Measured properties

Mg0.3Fe0.7SiO3 (at 589 nm, clinoenstatite-clinoferrosilite clinopyroxene, synthetic, greatest principal value) by measurement -> refractive index 1.8
HgS (at 589 nm, α, cinnabar, in the basal plane) by measurement -> refractive index 2.9
KH2AsO4 (wavelength within 546-633 nm, in the basal plane) by measurement -> refractive index 1.6
CdTe (in the THz range) by measurement -> refractive index 3.2
SiO2 (at 589 nm, tridymite, natural, orthorhombic, greatest principal value) by measurement -> refractive index 1.5
GaAs0.375P0.625 (polycrystal, at 2070 nm, Se- or Te-doped, n~1e18 cm-3, 300 K) by measurement -> refractive index 3.1
Fe1.6Mg0.4SiO4 (at 589 nm, least principal value) by measurement -> refractive index 1.8
As2S3 (amorphous, film, at 1550 nm, vacuum deposited) by measurement -> refractive index 2.3
CaMg(UO2)(CO3)3(H2O)12 (at 589 nm, swartzite, greatest principal value) by measurement -> refractive index 1.5
ZrSiO4 (at 589 nm, zircon, along c) by measurement -> refractive index 2
Ca8(B6O11)3Cl4(H2O)4 (P1, at 589 nm, parahilgardite, middle principal value) by measurement -> refractive index 1.6
Cu2Mg2(CO3)(OH)6(H2O)2 (at 589 nm, callaghanite, biaxial crystal) by measurement -> refractive index 1.7
Na0.75Ca0.25Al1.25Si2.75O8 (at 589 nm, plagioclase (oligoclase), natural, An25, middle principal value) by measurement -> refractive index 1.5
SiO2 (amorphous, at 202.5 nm, fused silica) by measurement -> refractive index 1.5
Be3Al2Si6O18 (at 589 nm, beryl, emerald variety (Cr-bearing), average, in the basal plane) by measurement -> refractive index 1.6
PbWO4 (I41/a, at 589 nm, stolzite, along c) by measurement -> refractive index 2.2
Ca2SiO4 (P21/c, at 589 nm, β (larnite), synthetic, greatest principal value) by measurement -> refractive index 1.7
PbSO4 (at 486.1 nm, anglesite, F line, middle principal value, 293 K) by measurement -> refractive index 1.9
CaSO4(H2O)0.5 (at 589 nm, α, greatest principal value) by measurement -> refractive index 1.6
TiO2 (P42/mnm, at 1000 nm, rutile, along c) by measurement -> refractive index 2.7
NaCa3(UO2)(SO4)(CO3)3F(H2O)10 (Cmmm, at 589 nm, schroeckingerite, synthetic, greatest principal value) by measurement -> refractive index 1.5
Pb0.390Si0.610O1.610 (amorphous, at 632.8 nm, quenched PbO-SiO2 glass) by measurement -> refractive index 1.8
ZrO2 (at 589 nm, baddeleyite, greatest principal value) by measurement -> refractive index 2.2
K2(UO2)2(Si2O5)3(H2O)4 (Pnna, at 589 nm, weeksite, least principal value) by measurement -> refractive index 1.6